Experimental results

Q: What density has been measured for SiC (ceramic, sintered)?
A: 3.21 g/cm³.

Q: What density has been measured for MgO (Fm-3m, ceramic, rock salt, theoretical density)?
A: 3.6 g/cm³.

Task: give the experimental result for Rb2Mg(SO4)2(H2O)6 (monoclinic, 293 K).
Answer: density 2.386 g/cm³

Task: give the experimental result for LiNbO3 (stoichiometric composition, 300 K).
Answer: density 4.62 g/cm³

Task: give the experimental result for Cu (polycrystal, drawn, 98.82% Cu).
Answer: density 8.933 g/cm³

Q: What density has been measured for (NH4)2Co(SO4)2(H2O)6 (monoclinic)?
A: 1.902 g/cm³.

Q: What density has been measured for LaBO3 (P21/m, high-temperature monoclinic, directly measured density)?
A: 5.06 g/cm³.

Task: give the experimental result for TaB (given as specific gravity).
Answer: density 14.3 g/cm³

Q: What density has been measured for FeAl2(OH)2(PO4)2 (scorzalite, mineral specific gravity)?
A: 3.35 g/cm³.

Q: What density has been measured for Fe (polycrystal, purified iron sheet, 99.95% Fe, annealed)?
A: 7.88 g/cm³.

Task: give the experimental result for Cd.
Answer: density 8.636 g/cm³

Task: give the experimental result for CeBr3.
Answer: density 5.2 g/cm³

Q: What density has been measured for B2O3 (amorphous, glass, 0.01 mol% Na2O)?
A: 1.852 g/cm³.

Task: give the experimental result for Li4RhH4 (I4/m, tetragonal).
Answer: density 2.707 g/cm³

Q: What density has been measured for MgTiO3 (R-3, geikielite, 299 K)?
A: 3.895 g/cm³.

Task: give the experimental result for B2O3 (298 K).
Answer: density 2.55 g/cm³

Task: give the experimental result for Na2B4O7(H2O)10 (borax, specific gravity of mineral).
Answer: density 1.72 g/cm³

Task: give the experimental result for Eu3Fe5O12 (Ia-3d, garnet).
Answer: density 6.276 g/cm³

Task: give the experimental result for Y3Al5O12 (298 K).
Answer: density 4.553 g/cm³

Q: What density has been measured for ZnS (β, cubic)?
A: 4.102 g/cm³.

Q: What density has been measured for UN (Fm-3m, NaCl type)?
A: 14.4 g/cm³.

Task: give the experimental result for Ca2BAsO4(OH)4 (I-4, cahnite).
Answer: density 3.156 g/cm³

Q: What density has been measured for USi2 (α (θ), tetragonal)?
A: 8.98 g/cm³.

Q: What density has been measured for Pb2(BO2)(OH)SO4 (monoclinic, calculated from X-ray cell)?
A: 6.231 g/cm³.

Q: What density has been measured for MgAl2O4 (spinel, before irradiation, 298 K)?
A: 3.6 g/cm³.

Q: What density has been measured for Rb3Al3Ge7Se20 (monoclinic, from X-ray cell)?
A: 4.111 g/cm³.

Task: give the experimental result for GeO2 (amorphous, vitreous).
Answer: density 3.6 g/cm³

Task: give the experimental result for Pb2(UO2)5O6(OH)2(H2O)4 (sayrite, calculated from X-ray cell).
Answer: density 6.76 g/cm³

Task: give the experimental result for ZrC (cubic).
Answer: density 6.8 g/cm³

Q: What density has been measured for Nb4AlC3 (ceramic)?
A: 6.97 g/cm³.

Q: What density has been measured for (NH4)2SO4 (Pnma, mascagnite, calculated from X-ray cell)?
A: 1.795 g/cm³.

Task: give the experimental result for NaBePO4 (P21/c, beryllonite, calculated from X-ray cell).
Answer: density 2.802 g/cm³